Reported measurements

composition & method & density [g/cm³] \\
\hline
HgBr2 (298 K) & experiment & 6.05 \\
Mn5H2(PO4)4(H2O)4 (hureaulite, monoclinic, specific gravity of mineral) & experiment & 3.19 \\
Re (close-packed hexagonal, 293 K) & experiment & 21.04 \\
CrB (Cmcm, CrB type) & experiment & 6.05 \\
MoB (δ, tetragonal) & experiment & 8.3 \\
SrHfO3 (perovskite, from unit-cell volume) & experiment & 7.74 \\
Cu (printed as specific gravity) & experiment & 8.94 \\
Bi2S3 (bismuthinite, average for natural mineral samples) & experiment & 6.57 \\